Reported measurements

## CePdAl (2/3 of Ce moments order, 1/3 stay disordered)
Lab-measured results
magnetic order: antiferromagnetic